Laboratory data

According to lab measurements, Tb2Fe17C2.5 (R-3m, Th2Zn17 type, C content approximate, 298 K) has a unit cell of a = 8.67 Å, c = 12.64 Å.

According to lab measurements, Cu5As (P63/mmc, algodonite) has a unit cell of a = 2.6 Å, c = 4.21 Å.

According to lab measurements, Ca(Fe0.5Ta0.5)O3 (monoclinic) has a unit cell of a = 3.89 Å, b = 3.88 Å, c = 3.89 Å.

In the laboratory, Y0.85Ca0.15SrBaCu2.49Fe0.01(BO3)0.50O5.50 (P4/mmm, powder, tetragonal P4/mmm) shows a unit cell of a = 3.847 Å, c = 11.245 Å.

According to lab measurements, CaSnO3 (orthorhombic perovskite) has a unit cell of a = 5.519 Å, b = 7.884 Å, c = 5.668 Å.

According to lab measurements, Mg3Sb2 has a unit cell of a = 4.57 Å, c = 7.22 Å.

In the laboratory, RbVI3 (powder, distorted BaNiO3 type, 293 K) shows a unit cell of a = 13.863 Å, c = 6.807 Å.

In the laboratory, Co2S3 (Fd-3m, spinel, cation-deficient spinel, twinned crystals, approximate composition) shows a unit cell of a = 9.44 Å.